- ScTc2 (P63/mmc, MgZn2 type (C14)): unit cell (lab-measured) a = 5.223 Å, c = 8.571 Å
- Fe2B (tetragonal): unit cell (lab-measured) a = 5.08 Å, c = 4.25 Å
- Na3P (P63/mmc): unit cell (lab-measured) a = 4.99 Å, c = 8.815 Å
- Cs3Sb (Cu3Al type, completely ordered cell): unit cell (lab-measured) a = 9.12 Å
- YBaSrCu3O7: unit cell (lab-measured) a = 3.803 Å, b = 3.842 Å, c = 11.54 Å
- TmNi0.9Ga1.1 (KHg2 type): unit cell (lab-measured) a = 6.842 Å, b = 4.278 Å, c = 7.414 Å
- Cd2.85Mg0.15(PO4)2 (β-Zn3(PO4)2 type): unit cell (lab-measured) a = 9.156 Å, b = 10.304 Å, c = 8.274 Å
- FeYC2 (tetragonal): unit cell (lab-measured) a = 10.65 Å, c = 8.6 Å
- MgTi1.6Zr0.4O5 (pseudobrookite, Cmcm setting, 293 K): unit cell (lab-measured) a = 3.765 Å, b = 9.816 Å, c = 10.046 Å
- Ti0.996C0.004 (P63/mmc, α, 298 K): unit cell (lab-measured) a = 2.952 Å
- LaFe3CoSb12 (filled skutterudite, 298 K): unit cell (lab-measured) a = 9.14 Å
- C60 (fcc C60 (fullerite), 300 K): unit cell (lab-measured) a = 14.152 Å
- Tl2AlF5 (Tl2AlF5 type, C2_122 setting, chain along a): unit cell (lab-measured) a = 7.46 Å, b = 10.06 Å, c = 8.24 Å
- TbInAu (P-62m, powder, Fe2P type): unit cell (lab-measured) a = 7.691 Å
- GdMo6Se8 (R-3, rhombohedral, hexagonal axes): unit cell (lab-measured) a = 9.45 Å, c = 11.84 Å
- BaTi0.9Zr0.1O3 (Pm-3m, ceramic, cubic perovskite): unit cell (lab-measured) a = 4.031 Å